Laboratory data

According to lab measurements, UO2 (at 0.85 of melting temperature, for O, 2646 K) has a diffusion coefficient of 3e-06 cm²/s.

In the laboratory, PbTe (p-type crystal, In from gaseous source, approximate value, for In, 973 K) shows a diffusion coefficient of 5e-09 cm²/s.

According to lab measurements, Fe0.5Ni0.5 (self-diffusion (tracer) coefficient in homogeneous alloy, for Ni, 1473 K) has a diffusion coefficient of 1.25e-10 cm²/s.

According to lab measurements, CdS (below about 450 C, largely temperature independent, for In) has a diffusion coefficient of 3e-14 cm²/s.

According to lab measurements, Fe0.88Zn0.12 (Im-3m, α, chemical interdiffusion coefficient, for Zn, 926 K) has a diffusion coefficient of 5.23e-13 cm²/s.

In the laboratory, Pr2NiO4 (Ruddlesden-Popper, self-diffusion, oxygen excess O4+delta, for O, 873 K) shows a diffusion coefficient of 2.5e-08 cm²/s.

According to lab measurements, Pb (initial concentration 0.12 at% Ag, for Ag, 493 K) has a diffusion coefficient of 1.5e-08 cm²/s.

According to lab measurements, Zr (α, for Au, 1113 K) has a diffusion coefficient of 1.3e-11 cm²/s.

In the laboratory, GaAs (unmasked, Ga + 0.01% Zn source, surface Zn 1.3e18 cm-3, for Zn, 1273 K) shows a diffusion coefficient of 2.3e-12 cm²/s.

According to lab measurements, Zr (α, for Ni, 971 K) has a diffusion coefficient of 1.2e-07 cm²/s.

In the laboratory, Ag0.5Au0.5 (Ag-Au interdiffusion (chemical diffusion) coefficient, for Ag, 1273 K) shows a diffusion coefficient of 9.7e-09 cm²/s.

In the laboratory, Cu0.345Zn0.655 (I-43m, γ, D8_2 cubic, 65.3-65.7 at% Zn, from interdiffusion and marker movement, for Zn, 748 K) shows a diffusion coefficient of 1.5e-07 cm²/s.